formula, source, refractive index
"ScF3 (film, at 700 nm)", experimental, 1.455
"MnO (Fm-3m, at 589 nm, halite type)", experimental, 2.17
SnO (at 589 nm), experimental, 2.78
"PbBr2 (Pnma, at 589 nm, C23, greatest principal value)", experimental, 2.553
"C (amorphous, film, at 632 nm, diamond-like carbon, KrF laser-sputtered from graphite, 32% sp2)", experimental, 2.53
"KH2PO4 (tetragonal, anisotropic crystal)", experimental, 1.5095
"Al (at 400 nm, 298 K)", experimental, 0.49
"LiAlSi4O10 (at 589 nm, petalite, least principal value)", experimental, 1.502